Measured properties

According to lab measurements, SiO2 (amorphous, film, for Sb) has an activation energy of diffusion of 8.75 eV.

According to lab measurements, Si (intrinsic, substitutional dopant, for Bi) has an activation energy of diffusion of 3.85 eV.